Experimental results

BaTiO3 (ceramic, approximate value) was studied experimentally, and its static permittivity equals 1200. As measured, Mg2SiO4 (ceramic, forsterite, at 1 MHz, technical ceramic, 298 K) is found to have a static permittivity of 6.2. La4NdCrTi3O15 (ceramic, at 4.7 GHz) was studied experimentally, and its static permittivity equals 33.5. (NH4)2BeF4 (at 100 kHz, along c, 123 K) was studied experimentally, and its static permittivity equals 7.1. CaSO4(H2O)2 (gypsum) was studied experimentally, and its static permittivity equals 6.83. As measured, MgTa2O6 (ceramic, microwave frequency) is found to have a static permittivity of 30.3. Ba0.6Sr0.4TiO3 (film, at 35 GHz, polycrystalline 500 nm film on alumina-based ceramic, 300 K) was studied experimentally, and its static permittivity equals 720. As measured, Pb(Mg0.3333Nb0.6667)O3 (perovskite, relaxor, 298 K) is found to have a static permittivity of 13500. BaTi0.5Ga0.25Nb0.25O3 (ceramic, microwave frequency) was studied experimentally, and its static permittivity equals 86. BaTiO3 (ceramic, poled, perpendicular to poling axis, clamped) was studied experimentally, and its static permittivity equals 1115. ZnS (clamped, at 10 kHz, along a, 298 K) was studied experimentally, and its static permittivity equals 8.32. As measured, BaAl2Si2O8 (ceramic, microwave frequency) is found to have a static permittivity of 6.36. CdS (along c) was studied experimentally, and its static permittivity equals 9.53. Ba3Ti4Nb4O21 (ceramic, at 5.5 GHz) was studied experimentally, and its static permittivity equals 55. CaF2 (Fm-3m, fluorite, 80 K) was studied experimentally, and its static permittivity equals 6.4. K0.8Na0.2NbO3 (orthorhombic, [001]c-poled multidomain, free (constant stress), along [001]) was studied experimentally, and its static permittivity equals 313. SiO2 (amorphous, vitreous silica, at 8600 MHz, synthetic Type III, 573 K) was studied experimentally, and its static permittivity equals 3.85. BaLa2Ti4O12 (ceramic, at 1 MHz) was studied experimentally, and its static permittivity equals 100. La9Mg0.5Ti8.5O31 (ceramic, at 8.4 GHz) was studied experimentally, and its static permittivity equals 42. CuCl (constant strain (clamped)) was studied experimentally, and its static permittivity equals 8.3. As measured, BeO (ceramic) is found to have a static permittivity of 5.8. Ba4.5La9Ti18O54 (ceramic, at microwave frequency, conventionally sintered) was studied experimentally, and its static permittivity equals 93. Li2Ge7O15 (at 10 kHz, along c) was studied experimentally, and its static permittivity equals 9.8. As measured, Na0.5Bi4.5Ti4O15 (ceramic, bismuth layer structure, m = 4, grain-oriented by hot forging, poled, free, along poling axis, 0.1 wt% MnCO3 added) is found to have a static permittivity of 149.